- NaAl(SO4)2(H2O)12 (Pa-3): melting point (measured) 61 °C
- K3AlF6: melting point (measured) 1020 °C
- GeHBr3: melting point (measured) -24 °C
- Ga (pseudotetragonal): melting point (measured) 29.78 °C
- NpCl3: melting point (measured) 800 °C
- KY(WO4)2: melting point (measured) 1046 °C
- BeO: melting point (measured) 2578 °C
- Pt0.552Rh0.448 (nominal 30 wt% Rh): melting point (measured) 1927 °C
- In2O3: melting point (measured) 1913 °C
- RbAl(SO4)2(H2O)12 (hydrate): melting point (measured) 99 °C
- BaTiO3: melting point (measured) 1625 °C
- Hg (solid, freezing point, IPTS-68 scale): melting point (measured) -38.862 °C
- Nb2O5: melting point (measured) 1448 °C
- CuO: melting point (measured) 1236 °C
- BF3(H2S): melting point (measured) -137 °C
- ZrO2 (average of four reported measurements): melting point (measured) 2700 °C